Reported measurements

Measurements on Fe0.01La0.99 yield a superconducting temperature of 4.8 K. Measurements on ErNi2B2C yield a superconducting temperature of 11 K. By experiment, one obtains for PtSb a superconducting temperature of 2.1 K. By experiment, one obtains for Al5Nb44Ti15V5Zr31 (bcc) a superconducting temperature of 7 K.